Experiments find that MoO3 (amorphous, film, anodic film on Mo, Tauc extrapolation (mobility gap), photocurrent spectroscopy) has an optical gap of 3.1 eV.
Experiments find that EuSe (Fm-3m, NaCl structure, absorption edge, optical absorption, 300 K) has an optical gap of 1.85 eV.
Experiment gives CuInSe2 (film, on ITO glass, optical transmission) an optical gap of 1.02 eV.
Experiments find that HfO2 (amorphous, film, photocurrent threshold of anodic passive film on Hf, unimplanted, photocurrent spectroscopy) has an optical gap of 5.1 eV.
Experiment gives La2Hf2O7 (amorphous, film, indirect, annealed at 850 C, transmittance Tauc plot) an optical gap of 5.43 eV.
Experiment gives AgInSe2 (excitonic gap, A exciton energy, absorption, 2 K) an optical gap of 1.25 eV.
Experiment gives SiC (F-43m, 3C, indirect, 2 to 8 K) an optical gap of 2.42 eV.
Experiments find that CuScO2 (film, delafossite) has an optical gap of 3.3 eV.
Experiments find that TiO2 (powder, anatase, mesoporous powder, Tauc exponent 1/2 (direct allowed), diffuse reflectance Tauc plot) has an optical gap of 3.17 eV.
Experiment gives CdS (film, direct; sputtered 190 W, 30 min, 330 °C substrate, Tauc plot, 300 K) an optical gap of 2.47 eV.
Experiments find that Al2O3 (film, γ, VUV absorption edge, 298 K) has an optical gap of 7.2 eV.
Experiments find that TiO2 (P42/mnm, film, rutile, indirect, water-stabilized plasma sprayed coating, oxygen-deficient, 8.5% porosity, optical absorption edge) has an optical gap of 3.12 eV.
Experiment gives Se0.9Te0.1 (approximate, nominal composition, optical absorption) an optical gap of 1.45 eV.
Experiments find that Si (absorption edge of solar cell absorber, 298 K) has an optical gap of 1.12 eV.
Experiments find that Sb2Se3 (film, orthorhombic, direct allowed, substrate 500 °C, minor Sb and Se, Tauc plot) has an optical gap of 1.16 eV.
Experiment gives CuIn3Se5 (ordered vacancy compound) an optical gap of 1.18 eV.
Experiments find that Fe2O3 (film, hematite, direct transition, approximate) has an optical gap of 2.2 eV.
Experiments find that Ca2Ti2O6 (film, pyrochlore, indirect allowed fit, optical transmittance) has an optical gap of 3.3 eV.
Experiments find that In2O3 (film, direct allowed, 74.3 nm thick, O2 pressure 9E-5 mbar, annealed at 360 C, Tauc plot) has an optical gap of 3.64 eV.
Experiment gives Ge0.07GaN (P63mc, film, 5.5e+19 carriers per cm³, wurtzite, direct, n-type, sputtered at 150 W, nominal composition, UV-Vis absorption, 298 K) an optical gap of 2.96 eV.
Experiments find that K0.5Bi0.5TiO3 (ceramic, direct-gap Tauc extrapolation, UV-visible Tauc plot) has an optical gap of 3.01 eV.
Experiment gives CdS (film, hexagonal, annealed 1 h in air at 300 C, transmittance derivative maximum) an optical gap of 2.46 eV.
Experiments find that P (film, black phosphorus, multilayer, absorption peak position, optical absorption) has an optical gap of 0.3 eV.
Experiments find that CdS (film, pulsed laser deposited at 200 °C, optical transmission) has an optical gap of 2.41 eV.
Experiments find that Si (near-intrinsic, 300 K) has an optical gap of 1.12 eV.
Experiments find that GaTe (film, average over samples, optical absorption edge) has an optical gap of 1.42 eV.
Experiments find that CuInSe2 (film, spray deposited) has an optical gap of 1.05 eV.
Experiment gives Fe2O3 (film, direct, spray-pyrolysed film, optical absorption) an optical gap of 2.16 eV.
Experiments find that Al0.74Ga0.26N (film, heavily Si-doped, band-to-band excitation peak, photoluminescence excitation, 298 K) has an optical gap of 5.2 eV.
Experiment gives AgNbO3 (powder, diffuse reflectance) an optical gap of 2.86 eV.
Experiments find that Si0.7Ge0.3 (amorphous, film, hydrogenated, Tauc gap) has an optical gap of 1.5 eV.
Experiments find that CdS (film, cubic, chemical bath film, CdCl2-coated and annealed in N2 at 380 C, UV-visible transmission) has an optical gap of 2.27 eV.